SiO2 | lab-measured | melting point 2000 K
CoSb3 (incongruent, peritectic decomposition) | lab-measured | melting point 1132 K
W (bcc) | lab-measured | melting point 3660 K
F2 (β) | lab-measured | melting point 53.5 K
PrCrO3 (approximate) | lab-measured | melting point 2690 K
Ho2O3 (H-type hexagonal, recommended value) | lab-measured | melting point 2688 K
SbCl3 (orthorhombic) | lab-measured | melting point 346 K
MgSO4 (I) | lab-measured | melting point 1400 K